Measured properties

As measured, Cu2O (Pn-3m, cuprite, direct, 300 K) is found to have a band gap of 2.2 eV.
La2O3 was studied experimentally, and its band gap equals 5.8 eV.
Si (80 K) was studied experimentally, and its band gap equals 1.17 eV.
As measured, In2Te3 (α, indirect forbidden, optical, 300 K) is found to have a band gap of 0.85 eV.
As measured, PbTe (Fm-3m, rock-salt, direct, 300 K) is found to have a band gap of 0.3 eV.
Ga2Te3 (F-43m, sphalerite, approximate, 298 K) was studied experimentally, and its band gap equals 1.0 eV.
KBa2SnS4Cl was studied experimentally, and its band gap equals 2.3 eV.
As measured, SiC (4H, indirect) is found to have a band gap of 3.23 eV.
As measured, CdTe (F-43m, zincblende, direct, 300 K) is found to have a band gap of 1.45 eV.
GaP (indirect, fundamental absorption edge) was studied experimentally, and its band gap equals 2.24 eV.
SiC (8H, excitonic gap, 4 K) was studied experimentally, and its band gap equals 2.8 eV.
As measured, GaAs (direct, 300 K) is found to have a band gap of 1.43 eV.